Ge (for Cu) by measurement -> defect level below the conduction band 0.26 eV